Laboratory data

compound, source, elastic constant C44 [GPa]
NaClO3 (298 K), measured, 11.6
"Na (low reliability, 299 K)", measured, 4.19
"Ti0.720Nb0.201Ta0.046Zr0.033 (Im-3m, β (bcc), composition converted from wt%)", measured, 32.4
Mg (hexagonal), measured, 16.5
"SiO2 (α quartz, constant electric field, 298 K)", measured, 58.65
Cu0.83Zn0.17 (α), measured, 71.5
Ag0.9808Cd0.0192 (298 K), measured, 45.9
TlBr (298 K), measured, 7.57
Na (115 K), measured, 5.53
"Co (hexagonal, adiabatic, 298 K)", measured, 75
SiO2 (quartz), measured, 57.86
Te (trigonal), measured, 31.4
"Sr(NO3)2 (cubic, 293 K)", measured, 15.9
Bi12SiO20 (cubic (BSO)), measured, 24.7
"Ti (P63/mmc, α (hcp), 298 K)", measured, 46.5
"Pb5(SiO4)(VO4)2 (hexagonal, 293 K)", measured, 21
"Cu (cubic, adiabatic, 298 K)", measured, 75.3
"BaTiO3 (tetragonal, 296 K)", measured, 61
"KNbO3 (orthorhombic, constant electric field, 298 K)", measured, 75
CaF2 (194.5 K), measured, 35
"KH2PO4 (tetragonal, 293 K)", measured, 12.7
"Al (Fm-3m, fcc, 298 K)", measured, 28.4
LiF, measured, 62.9
GaAs (77.4 K), measured, 59.9
"C (diamond, 298 K)", measured, 550
"Ge (cubic, 298 K)", measured, 66.66
"Ag (adiabatic, 293 K)", measured, 46.12
"Ca5(PO4)3F (P63/m, fluorapatite)", measured, 41.5
"Cu (adiabatic, 293 K)", measured, 75.11
"Be (hexagonal, 298 K)", measured, 163
"Ge (Fd-3m, diamond, 273 K)", measured, 67.25
"FeSiO3 (ferrosilite, orthorhombic pyroxene, 298 K)", measured, 59